Experiments find that RbFeF3 has a Néel temperature of 100.5 K.
Experiment gives EuTe4 a Néel temperature of 7.1 K.
Experiment gives CuCl2(H2O)2 (deuterated) a Néel temperature of 4.3 K.
Experiment gives CeRhSi3 (BaNiSn3 type) a Néel temperature of 1.6 K.
Experiment gives Mn3O(SeO3)3 (lower of two successive antiferromagnetic transitions, approximate) a Néel temperature of 4.5 K.
Experiment gives SrFeO3 (cubic perovskite, helical order propagating along [111]) a Néel temperature of 134 K.
Experiment gives NiS (α, NiAs type, coincides with metal to near-semiconductor transition) a Néel temperature of 265 K.
Experiments find that Sr2Fe2O5 has a Néel temperature of 700 K.
Experiment gives CoGeO3 (Pbca, orthopyroxene, approximate) a Néel temperature of 32 K.
Experiments find that CuSO4(H2O)5 has a Néel temperature of 0.034 K.
Experiments find that FeOOH (Pnma, goethite (α)) has a Néel temperature of 390 K.
Experiments find that MnTe2 has a Néel temperature of 83 K.
Experiment gives SmAgSn (P63/mmc, CaIn2 type) a Néel temperature of 28 K.
Experiments find that Cs2MnCl4 (Pnma, β (high-temperature, Cs2CoCl4 type), quenched metastable phase) has a Néel temperature of 0.935 K.
Experiment gives NiCl2 (pristine, not intercalated) a Néel temperature of 52.3 K.
Experiments find that RbMnF4(H2O) (canted antiferromagnet, weak ferromagnetism) has a Néel temperature of 7.3 K.
Experiment gives PrBa2Cu3O7 (Pr sublattice, for Pr) a Néel temperature of 17 K.
Experiment gives Cr0.992Co0.008 a Néel temperature of 290 K.
Experiment gives YbAl0.93Fe0.07B4 (α, approximate) a Néel temperature of 7 K.
Experiments find that CsNiF3 (P63/mmc, 2H, 3-D ordering) has a Néel temperature of 2.65 K.
Experiments find that K3Fe(CN)6 has a Néel temperature of 0.13 K.
Experiments find that YMn6Sn6 has a Néel temperature of 333 K.
Experiment gives SmCrO3 a Néel temperature of 190 K.
Experiment gives NdFeO3 (orthorhombic, Fe sublattice ordering, hydrothermal sample) a Néel temperature of 686 K.
Experiment gives LuMnO3 (perovskite) a Néel temperature of 40 K.
Experiments find that Nd (P63/mmc, dhcp) has a Néel temperature of 20 K.
Experiments find that CsNiF3 has a Néel temperature of 2.67 K.
Experiment gives KMnF3 a Néel temperature of 87.8 K.
Experiment gives ErAs (approximate value) a Néel temperature of 4.5 K.
Experiment gives FeNb3S6 (P6322, approximate, stripe phase onset; second zigzag transition lower) a Néel temperature of 45 K.
Experiment gives Rb2Mn0.5Ni0.5F4 a Néel temperature of 68.7 K.
Experiments find that Er3Cu4Si4 (powder, Er(4e) sublattice, lower ordering temperature) has a Néel temperature of 3.3 K.